## MgO (periclase, 293 to 1273 K)
Experimental results
linear thermal expansion coefficient: 13.5 10⁻⁶/K

## SiC (α, 523 to 2773 K)
Experimental results
linear thermal expansion coefficient: 5.94 10⁻⁶/K

## SiC (P63mc, 4H, in the basal plane, 300 K)
Experimental results
linear thermal expansion coefficient: 2.28 10⁻⁶/K

## Na8(Al6Si6O24)SO4 (nosean, cubic, 273 to 473 K)
Experimental results
linear thermal expansion coefficient: 11 10⁻⁶/K

## Al2O3 (ceramic, 99.5% alumina, sintered, not fully dense, 73 to 298 K)
Experimental results
linear thermal expansion coefficient: 3.4 10⁻⁶/K

## Ga1.2In0.8Se3 (hexagonal, along a, 300 to 1100 K)
Experimental results
linear thermal expansion coefficient: 13.8 10⁻⁶/K

## FeTe2 (along a, 600 K)
Experimental results
linear thermal expansion coefficient: 38 10⁻⁶/K

## Gd (α, along a, 373 K)
Experimental results
linear thermal expansion coefficient: 9.1 10⁻⁶/K

## Cu2GeS3 (H.T., 300 K)
Experimental results
linear thermal expansion coefficient: 7.2 10⁻⁶/K

## Na3.5Zr2Si2.5P0.5O12 (NaSICON, along a, 298 to 1273 K)
Experimental results
linear thermal expansion coefficient: 3.69 10⁻⁶/K

## LiZr2P3O12 (along c)
Experimental results
linear thermal expansion coefficient: 17.5 10⁻⁶/K

## Al2O3 (R-3c, corundum, 273 to 1273 K)
Experimental results
linear thermal expansion coefficient: 8.8 10⁻⁶/K

## SiO2 (amorphous, 298 K)
Experimental results
linear thermal expansion coefficient: 0.57 10⁻⁶/K

## Si (cubic, 1000 K)
Experimental results
linear thermal expansion coefficient: 4.4 10⁻⁶/K

## TaC (Fm-3m, fcc B1, 298 K)
Experimental results
linear thermal expansion coefficient: 5.5 10⁻⁶/K

## Al2SiO4F2 (topaz, along a, 298 K)
Experimental results
linear thermal expansion coefficient: 4.5 10⁻⁶/K

## Pt0.9Ir0.1 (1673 K)
Experimental results
linear thermal expansion coefficient: 12.63 10⁻⁶/K

## Al (rounded, used for cooling from about 350 C to room temperature)
Experimental results
linear thermal expansion coefficient: 27 10⁻⁶/K

## CaMgSi2O6 (diopside, along b)
Experimental results
linear thermal expansion coefficient: 16.7 10⁻⁶/K

## YB6 (cubic)
Experimental results
linear thermal expansion coefficient: 6.12 10⁻⁶/K

## BeO (ceramic, 99.5% BeO, 673 to 1073 K)
Experimental results
linear thermal expansion coefficient: 10.5 10⁻⁶/K

## S (313 K)
Experimental results
linear thermal expansion coefficient: 74 10⁻⁶/K

## W (123 to 2403 K)
Experimental results
linear thermal expansion coefficient: 5.5 10⁻⁶/K

## C (Fd-3m, diamond, 373 K)
Experimental results
linear thermal expansion coefficient: 1.21 10⁻⁶/K

## Ag2Al (powder, along a, 700 K)
Experimental results
linear thermal expansion coefficient: 15 10⁻⁶/K

## Be (hcp, 294 K)
Experimental results
linear thermal expansion coefficient: 12.2 10⁻⁶/K

## V2AsC (average over a and c axes)
Experimental results
linear thermal expansion coefficient: 9.5 10⁻⁶/K

## Al6Si2O13 (mullite, along c)
Experimental results
linear thermal expansion coefficient: 5.8 10⁻⁶/K

## LiGaO2 (β, orthorhombic, along c)
Experimental results
linear thermal expansion coefficient: 4 10⁻⁶/K

## CaGeO3 (perovskite, along c, 295 to 520 K)
Experimental results
linear thermal expansion coefficient: 10.5 10⁻⁶/K

## ScF3 (cubic, 60 to 110 K)
Experimental results
linear thermal expansion coefficient: -14 10⁻⁶/K

## Nb
Experimental results
linear thermal expansion coefficient: 8.16 10⁻⁶/K